Experiment gives Pb14.6Sb14.4O0.2S36 (chovanite, monoclinic) a unit cell of b = 4.11 Å.